compound & method & Young's modulus [GPa] \\
\hline
(ZrO2)0.97(Y2O3)0.03 (ceramic, tetragonal, 3Y-TZP, typical value) & experiment & 210 \\
Ti (polycrystal, commercially pure 99.5 wt% Ti, annealed, 298 K) & experiment & 102 \\
ThO2 (ceramic, extrapolated to zero porosity, 298 K) & experiment & 239 \\
Cu (fcc, maximum over crystal directions) & experiment & 191 \\